Laboratory data

Measurements on Fe (standard enthalpy of atomization at 25 C, 298 K) yield a cohesive energy of 416 kJ/mol.

By experiment, one obtains for Pt (enthalpy of sublimation at 25 C, 298 K) a cohesive energy of 545 kJ/mol.

Measurements on Dy (atomisation enthalpy at 298 K, 298 K) yield a cohesive energy of 290 kJ/mol.

By experiment, one obtains for Yb (atomisation enthalpy at 298 K, from standard state, 298 K) a cohesive energy of 152 kJ/mol.

Measurements on Th (enthalpy of vaporization at 298 K, 298 K) yield a cohesive energy of 598 kJ/mol.

By experiment, one obtains for Eu (bcc) a cohesive energy of 179 kJ/mol.

By experiment, one obtains for Ge (standard atomization enthalpy) a cohesive energy of 377 kJ/mol.

By experiment, one obtains for Sb (enthalpy of atomization from standard state, 298 K) a cohesive energy of 262 kJ/mol.

By experiment, one obtains for Zn (standard enthalpy of atomisation, 298 K) a cohesive energy of 131 kJ/mol.

By experiment, one obtains for Ba (standard enthalpy of atomization) a cohesive energy of 178 kJ/mol.

Measurements on Cu (standard enthalpy of atomisation at 298 K, 298 K) yield a cohesive energy of 338 kJ/mol.

By experiment, one obtains for Sn (sublimation enthalpy at 298 K, 298 K) a cohesive energy of 301 kJ/mol.

By experiment, one obtains for Cd (sublimation enthalpy, standard state) a cohesive energy of 111 kJ/mol.

Measurements on Au (standard enthalpy of atomization) yield a cohesive energy of 368 kJ/mol.

By experiment, one obtains for Mo (bcc, heat of atomization at 298 K, 298 K) a cohesive energy of 655 kJ/mol.

Measurements on Ti (standard enthalpy of atomization at 298 K, 298 K) yield a cohesive energy of 469 kJ/mol.